Measured properties

Experiments find that NaPO3 has a density of 2470 kg/m³. Experiment gives Zn (cast, 293 K) a density of 7142 kg/m³. Experiment gives AgVO3 (orthorhombic) a density of 5200 kg/m³. Experiments find that Na2CO3(H2O)10 has a density of 1447 kg/m³. Experiment gives Sn (rolled) a density of 7300 kg/m³. Experiments find that Cu3WO6 (Pa-3) has a density of 6620 kg/m³. Experiment gives ZrB2 (hexagonal) a density of 6170 kg/m³. Experiment gives InP (zincblende, 298 K) a density of 4810 kg/m³. Experiment gives SiC (filament) a density of 3200 kg/m³. Experiments find that CaSO4(H2O)2 (C2/c, gypsum) has a density of 2320 kg/m³. Experiments find that Ga (orthorhombic) has a density of 5905 kg/m³. Experiments find that TiO2 (tetragonal 4/mmm) has a density of 4250 kg/m³. Experiment gives In (polycrystal, 100 K) a density of 7430 kg/m³. Experiments find that Cs (300 K) has a density of 1866 kg/m³. Experiments find that U2N3 (Ia-3, Mn2O3 type) has a density of 11240 kg/m³. Experiments find that (ZrO2)0.9187(Y2O3)0.0813 (cubic, 298 K) has a density of 6014 kg/m³.